Researchers measured SiC (ceramic, 2.5 wt% AlN additive, hot pressed 2100 C, mixed polytypes) and found that its Vickers hardness is 21.9 GPa. When Mo (Im-3m, (111) face, bcc, Meyer hardness, 1.08 HV) is measured, the Vickers hardness is 1.998 GPa.